Laboratory data

Cu (soft state, approximate) by measurement -> Vickers hardness 35 kgf/mm²